- La0.3Sr0.7Ti0.4Co0.6O3 (Pm-3m, powder, cubic perovskite, 298 K): unit cell (experimental) a = 3.859 Å